Measured properties

formula & method & density [g/cm³] \\
\hline
ZrSi (Pnma, FeB type) & experiment & 5.7 \\
Cu (electrolytic copper) & experiment & 8.9 \\
GaAs (polycrystal) & experiment & 5.3 \\
Na2Ca(PO4)F (P1, nacaphite, calculated from X-ray cell) & experiment & 2.9 \\